Values from experiment

Measurements on K2ReCl6 yield a Curie-Weiss temperature of -88 K. By experiment, one obtains for CeTl (fit above about 73 K) a Curie-Weiss temperature of -22 K. By experiment, one obtains for Gd2Sn2O7 (Fd-3m, pyrochlore) a Curie-Weiss temperature of -10 K. By experiment, one obtains for PuRh2 (Fd-3m, cubic Laves phase (MgCu2 type)) a Curie-Weiss temperature of -49 K. Measurements on CoF2(H2O)4 (77 to 323 K) yield a Curie-Weiss temperature of -28 K. Measurements on Pb0.964Gd0.036Te (Fm-3m, NaCl structure, n-type, Curie-Weiss fit over 20-200 K) yield a Curie-Weiss temperature of -1.5 K. Measurements on Co yield a Curie-Weiss temperature of 1410 K. By experiment, one obtains for Cd0.2Co1.05Ti0.25Fe1.5O4 (Fd-3m, spinel) a Curie-Weiss temperature of 670 K.